Laboratory data

According to lab measurements, Cu (film, approximate, sputtered film) has a unit cell of a = 3.6 Å.
In the laboratory, Pd shows a unit cell of a = 3.88 Å.
According to lab measurements, Nb2O5 (TT, monoclinic, apparently stabilised by impurities, 298 K) has a unit cell of a = 7.23 Å, b = 15.7 Å, c = 7.18 Å.
According to lab measurements, InP (298 K) has a unit cell of a = 5.9 Å.
According to lab measurements, Al4.72Ge1.28O9.64 (mullite type) has a unit cell of a = 7.653 Å, b = 7.778 Å, c = 2.925 Å.
According to lab measurements, NaAlSi2O6(H2O) (Ia-3d, analcime) has a unit cell of a = 13.71 Å.
According to lab measurements, In (I4/mmm, tetragonal A6) has a unit cell of a = 4.58 Å, c = 4.94 Å.
According to lab measurements, CaMg(CO3)2 (R-3, dolomite) has a unit cell of a = 4.8 Å, c = 16 Å.
In the laboratory, FeV (σ, tP30) shows a unit cell of a = 8.95 Å.
According to lab measurements, RuS2 (Pa-3, pyrite) has a unit cell of a = 5.607 Å.
In the laboratory, B10.5C shows a unit cell of a = 5.651 Å.
According to lab measurements, Pr (P63/mmc, α, hcp, approximate, 291 K) has a unit cell of a = 3.65 Å.
According to lab measurements, Bi (R-3m, A7, 293 K) has a unit cell of a = 4.537 Å, c = 11.837 Å.
According to lab measurements, Np (orthorhombic, 298 K) has a unit cell of a = 4.721 Å, b = 4.888 Å, c = 6.661 Å.
In the laboratory, Gd1.3Pr1.7Ga0.5Fe4.5O12 (Ia-3d, garnet) shows a unit cell of a = 12.561 Å.
According to lab measurements, Pb2(NO3)(PO4)(H2O) has a unit cell of a = 19.511 Å, b = 7.37 Å, c = 10.994 Å.
According to lab measurements, Na2SeO4 has a unit cell of a = 6.099 Å, b = 12.59 Å, c = 10.163 Å.
According to lab measurements, ZrSe2 (P-3m1, C6) has a unit cell of a = 3.772 Å, c = 6.125 Å.
According to lab measurements, NiLi2N (C32 type (approximately), approximate composition) has a unit cell of a = 3.77 Å, c = 3.52 Å.
According to lab measurements, NaSm(MoO4)2 (I41/a, scheelite) has a unit cell of a = 5.261 Å.
In the laboratory, Zn3Pb3TeP2O14 (trigonal) shows a unit cell of c = 5.193 Å.
According to lab measurements, Dy4S3(Si2O7) (tetragonal) has a unit cell of a = 11.678 Å.
In the laboratory, Ba2.62Pb1.38Sb4S10 (monoclinic) shows a unit cell of a = 8.84 Å, b = 8.204 Å, c = 26.762 Å.
According to lab measurements, Fe5Th (CaZn5 type) has a unit cell of a = 5.13 Å, c = 4.02 Å.
In the laboratory, MnN3OH (R-3m, C19 (CdCl2 type)) shows a unit cell of a = 3.37 Å, c = 21.3 Å.
According to lab measurements, BaBr2 (C23) has a unit cell of a = 8.276 Å, b = 9.919 Å, c = 4.956 Å.
According to lab measurements, ZrC0.98N0.02 (Fm-3m, polycrystal, NaCl type) has a unit cell of a = 4.696 Å.
In the laboratory, Na3Mn4AlSi8O22(OH)2 (kozulite, 298 K) shows a unit cell of a = 9.91 Å, b = 18.11 Å, c = 5.3 Å.
According to lab measurements, YRhSn (P-62m, Fe2P type) has a unit cell of a = 7.54 Å, c = 3.77 Å.
According to lab measurements, OsSe2 (Pa-3, pyrite type) has a unit cell of a = 5.946 Å.
In the laboratory, Ca2Al2SiO7 (gehlenite) shows a unit cell of a = 7.69 Å, c = 5.1 Å.
In the laboratory, CdCr2Se4 (cubic cell) shows a unit cell of a = 10.75 Å.